Reported measurements

RbI (194 to 273 K) by measurement -> volume thermal expansion coefficient 125 10⁻⁶/K
CsCl (Pm-3m, CsCl type, near the transition temperature) by measurement -> volume thermal expansion coefficient 125 10⁻⁶/K
ZrSiO4 (zircon, 1073 K) by measurement -> volume thermal expansion coefficient 17.7 10⁻⁶/K
SiO2 (P42/mnm, stishovite, 291 to 773 K) by measurement -> volume thermal expansion coefficient 18.8 10⁻⁶/K
Pb0.7Bi0.3Ti0.7Fe0.3O3 (tetragonal perovskite, coarse-grained, 298 to 823 K) by measurement -> volume thermal expansion coefficient -23.8 10⁻⁶/K
C60 by measurement -> volume thermal expansion coefficient 61 10⁻⁶/K
Mg2SiO4 (Pnma, forsterite, 300 K) by measurement -> volume thermal expansion coefficient 27.9 10⁻⁶/K
Fe2SiO4 (Pnma, fayalite, 293 to 1173 K) by measurement -> volume thermal expansion coefficient 31.9 10⁻⁶/K
NdBa2Cu3O6.75 (powder, 93 to 173 K) by measurement -> volume thermal expansion coefficient 19 10⁻⁶/K
Fe (Im-3m, α, 293 K) by measurement -> volume thermal expansion coefficient 33.5 10⁻⁶/K
Cs (solid at melting point) by measurement -> volume thermal expansion coefficient 290 10⁻⁶/K
CaS (mean over range, 303 to 348 K) by measurement -> volume thermal expansion coefficient 51 10⁻⁶/K
Mg2SiO4 (olivine, 293 K) by measurement -> volume thermal expansion coefficient 24 10⁻⁶/K
CdI2 (mean over range, 293 to 423 K) by measurement -> volume thermal expansion coefficient 107 10⁻⁶/K
CaMgSi2O6 (298 K) by measurement -> volume thermal expansion coefficient 31 10⁻⁶/K
H2O (P63/mmc, ice Ih, 223 K) by measurement -> volume thermal expansion coefficient 130 10⁻⁶/K
KIO3 (mean over range, 79 to 195 K) by measurement -> volume thermal expansion coefficient 90 10⁻⁶/K
MgGeO3 (R-3, ilmenite, 299 to 1023 K) by measurement -> volume thermal expansion coefficient 22.4 10⁻⁶/K
Na3KAl4Si4O16 (nepheline, 1073 K) by measurement -> volume thermal expansion coefficient 72 10⁻⁶/K
LiI (89 to 194 K) by measurement -> volume thermal expansion coefficient 141 10⁻⁶/K
H2O (ice I, bulk measurement, smoothed, 180 K) by measurement -> volume thermal expansion coefficient 96 10⁻⁶/K
PbS (average from room temperature to melting point) by measurement -> volume thermal expansion coefficient 48 10⁻⁶/K
SiO2 (alpha-quartz, 298 K) by measurement -> volume thermal expansion coefficient 36.6 10⁻⁶/K
KMg3(Si3Al)O10F2 (C2/m, fluor-phlogopite, mean below 400 °C) by measurement -> volume thermal expansion coefficient 39.1 10⁻⁶/K
Al2SiO5 (Pnma, sillimanite) by measurement -> volume thermal expansion coefficient 14.4 10⁻⁶/K
SiO2 (α quartz, 673 K) by measurement -> volume thermal expansion coefficient 69 10⁻⁶/K
ZrW2O8 (P212121, orthorhombic, approximate, 298 K) by measurement -> volume thermal expansion coefficient -1 10⁻⁶/K
C (diamond, 313 K) by measurement -> volume thermal expansion coefficient 3.54 10⁻⁶/K
LiBr (Fm-3m, B1, 195 to 273 K) by measurement -> volume thermal expansion coefficient 140 10⁻⁶/K
Cu (500 K) by measurement -> volume thermal expansion coefficient 54.9 10⁻⁶/K
Pt (273 to 373 K) by measurement -> volume thermal expansion coefficient 26.58 10⁻⁶/K
Ag by measurement -> volume thermal expansion coefficient 58.6 10⁻⁶/K